Experimental results

- LaFeO3 (orthorhombic perovskite): unit cell (measured) a = 5.565 Å, b = 5.556 Å, c = 7.855 Å